Laboratory data

Zn (Debye fit, deviations expected at low temperature, calorimetric) by measurement -> Debye temperature 235 K
Ti0.7Nb0.3 (read from smoothed curve through measured data, calorimetric) by measurement -> Debye temperature 226 K